[experimental] ZrP (β, for Zr-P): bond length = 2.643 Å
[experimental] TiS3 (P21/m, ZrSe3 type, monoclinic, shortest anion-anion pair, for S-S): bond length = 2.038 Å
[experimental] Cu16Fe4.3Zn1.7Sn4S24 (I222, stannoidite, metal-metal contact, interstitial Cu to Fe within x = 0 layer, for Cu-Fe): bond length = 2.74 Å
[experimental] ZrTe3 (P21/m, ZrSe3 type, variant B, shortest metal-chalcogen distance, for Zr-Te): bond length = 2.771 Å